[lab-measured] Si (seen as a shoulder between the divacancy peaks, for substitutional phosphorus-interstitial carbon pair (PsCi)): defect level below the conduction band = 0.29 eV
[lab-measured] Si (donor, interstitial, for Nb): defect level below the conduction band = 0.62 eV
[lab-measured] GaAs (deep donor, optical ionization energy, for EL2): defect level below the conduction band = 0.82 eV
[lab-measured] Si (acceptor, approximate, for Au): defect level below the conduction band = 0.54 eV
[lab-measured] SiC (4H, acceptor, for Cr): defect level below the conduction band = 0.74 eV
[lab-measured] CdS (donor, In on Cd site, approximate, for In): defect level below the conduction band = 0.03 eV
[lab-measured] GaAs (simple donor, for S): defect level below the conduction band = 0.006 eV
[lab-measured] GaP (F-43m, zincblende, donor, for Te): defect level below the conduction band = 0.0895 eV
[lab-measured] Ge (donor, approximate value, for P): defect level below the conduction band = 0.01 eV
[lab-measured] Si (donor, for Au): defect level below the conduction band = 0.83 eV
[lab-measured] CaGa2S4 (3+ ground state, optical photoionization threshold, for Ce): defect level below the conduction band = 3.4 eV
[lab-measured] Ge (Fd-3m, diamond, donor, for As): defect level below the conduction band = 0.014 eV
[lab-measured] Si (donor, interstitial, ion-implanted, annealed 670 C, for Na): defect level below the conduction band = 0.032 eV
[lab-measured] Si (electrically active level, for divacancy): defect level below the conduction band = 0.39 eV
[lab-measured] Cu2O (film, donor, n-type polycrystalline electrodeposited film, for O vacancy): defect level below the conduction band = 0.38 eV
[lab-measured] Si (labelled D (electron trap), implanted impurity, for Ta): defect level below the conduction band = 0.29 eV
[lab-measured] BN (F-43m, zincblende, donor, for Si): defect level below the conduction band = 0.24 eV
[lab-measured] C (diamond, donor, isolated substitutional nitrogen, type Ib, approximate, for N): defect level below the conduction band = 1.7 eV
[lab-measured] Ge (substitutional, acceptor, 2-/3- transition, for Au): defect level below the conduction band = 0.056 eV
[lab-measured] C (Fd-3m, diamond, donor, approximate, for P): defect level below the conduction band = 0.6 eV
[lab-measured] Si (CH1BC configuration, for CH complex): defect level below the conduction band = 0.16 eV
[lab-measured] Si (substitutional, for Cu): defect level below the conduction band = 0.16 eV
[lab-measured] Si (acceptor, charge transition =/-, for divacancy): defect level below the conduction band = 0.22 eV
[lab-measured] Si (acceptor, 2-/- transition, for divacancy): defect level below the conduction band = 0.23 eV
[lab-measured] Si (deep donor, n-type, for Fe2 pair (two interstitial Fe)): defect level below the conduction band = 0.41 eV
[lab-measured] Si (electron trap, Fe-related, quenched, Czochralski, for Fe): defect level below the conduction band = 0.35 eV
[lab-measured] GaP (isoelectronic electron trap, for Zn-O nearest-neighbour pair): defect level below the conduction band = 0.3 eV
[lab-measured] GaAs (Cr2+ ground state, for Cr): defect level below the conduction band = 0.8 eV
[lab-measured] PbWO4 (electron trap, optical photoionisation threshold, not thermal depth, for Pb1+-oxygen vacancy centre): defect level below the conduction band = 0.9 eV
[lab-measured] C (Fd-3m, diamond, deep donor, isolated substitutional (P1 center), for N): defect level below the conduction band = 1.7 eV
[lab-measured] Si (level E90, hydrogenated n-type, for Pt-H complex): defect level below the conduction band = 0.18 eV
[lab-measured] Si (donor, one of two levels, for O): defect level below the conduction band = 0.16 eV